Laboratory data

ErBa2Cu3O7 (powder, for Er, along b) by measurement -> ordered moment 4.8 μB
CaV2O4 (Pnma, orthorhombic, for V, 4.2 K) by measurement -> ordered moment 1 μB